Measured properties

Researchers measured NaCl (rock salt) and found that its longitudinal speed of sound is 4.6 km/s.
When NaAlSi3O8 (albite) is measured, the longitudinal speed of sound is 6.06 km/s.
When Na0.42Ca0.58Al1.58Si2.42O8 (plagioclase, along [110]) is measured, the longitudinal speed of sound is 7.38 km/s.
When KCl (Fm-3m, B1 (NaCl), along [100]) is measured, the longitudinal speed of sound is 4.53 km/s.
When Mg2.16Fe0.51Ca0.33Al2Si3O12 (Ia-3d, polycrystal, garnet, Hill average from single-crystal data) is measured, the longitudinal speed of sound is 8.55 km/s.
Researchers measured AlSb (298 K) and found that its longitudinal speed of sound is 4.85 km/s.
When Zr is measured, the longitudinal speed of sound is 4.648 km/s.
When CuCl (F-43m, zincblende, Hill average from single-crystal stiffnesses) is measured, the longitudinal speed of sound is 3.512 km/s.
Researchers measured Hg2Cl2 (calomel, along [100], 293 K) and found that its longitudinal speed of sound is 1.6224 km/s.
Researchers measured CaMg0.88Fe0.12Si2O6 (clinopyroxene) and found that its longitudinal speed of sound is 7.71 km/s.
When LiNbO3 (46 deg rotated Y-cut, along 46 deg rotated Y) is measured, the longitudinal speed of sound is 7.08 km/s.
When CaCO3 (R-3c, calcite, along theta=70 deg, phi=90 deg) is measured, the longitudinal speed of sound is 7.55 km/s.
When MgAl5.2O8.8 (Fd-3m, spinel, along [001]) is measured, the longitudinal speed of sound is 9.083 km/s.
Researchers measured Ge and found that its longitudinal speed of sound is 5.5 km/s.
Researchers measured KMg3AlSi3O10(OH)2 (phlogopite, sample of density 2.82 g/cm3, along [100]) and found that its longitudinal speed of sound is 7.94 km/s.
When NaCl (298 K) is measured, the longitudinal speed of sound is 4.53 km/s.